Experiment gives Yb2O3 a density of 9293 kg/m³.

Experiments find that (PbMg0.3333Nb0.6667O3)0.68(PbTiO3)0.32 has a density of 8000 kg/m³.

Experiments find that Ti (engineering material) has a density of 4510 kg/m³.

Experiment gives Na0.6Ca0.4Al1.4Si2.6O8 (andesine) a density of 2670 kg/m³.

Experiment gives Nb (293 K) a density of 8571 kg/m³.

Experiments find that CaSO4 (Cmcm, anhydrite) has a density of 2920 kg/m³.

Experiment gives SiO2 (α cristobalite) a density of 2331 kg/m³.

Experiments find that UO2 has a density of 10980 kg/m³.

Experiments find that C (form other than diamond, 293 K) has a density of 2250 kg/m³.

Experiment gives Al2O3 (ceramic, 99% alumina) a density of 3970 kg/m³.

Experiments find that CuFeS2 (I-42d, chalcopyrite) has a density of 4190 kg/m³.

Experiment gives Ce (Im-3m, δ) a density of 6700 kg/m³.

Experiments find that V (292 K) has a density of 6110 kg/m³.

Experiments find that Ta2N (P63/mmc, hexagonal) has a density of 15600 kg/m³.

Experiments find that Ta (2000 K) has a density of 15820 kg/m³.

Experiments find that HfO2 (tetragonal) has a density of 10010 kg/m³.

Experiment gives Li2TiO3 a density of 3418 kg/m³.

Experiment gives Gd2Fe14B (tetragonal R2Fe14B) a density of 7850 kg/m³.

Experiment gives Tb (hexagonal) a density of 8267 kg/m³.

Experiment gives Cd (polycrystal, 500 K) a density of 8470 kg/m³.

Experiment gives BiF5 (298 K) a density of 5400 kg/m³.

Experiment gives V8C7 (cubic) a density of 5480 kg/m³.

Experiments find that HgS (α, 298 K) has a density of 8100 kg/m³.

Experiment gives Al2O3 (filament) a density of 4000 kg/m³.

Experiment gives PbMoO4 (tetragonal 4/m) a density of 6950 kg/m³.

Experiment gives Cr (300 K) a density of 7120 kg/m³.

Experiment gives Mn (most common modification) a density of 7440 kg/m³.

Experiment gives FeO (293 K) a density of 5900 kg/m³.

Experiments find that W (1000 K) has a density of 19080 kg/m³.

Experiment gives As (α, 293 K) a density of 5780 kg/m³.

Experiments find that Cu(NO3)2(H2O)6 (298 K) has a density of 2074 kg/m³.

Experiments find that Mg2Ge (Fm-3m, antifluorite) has a density of 3099 kg/m³.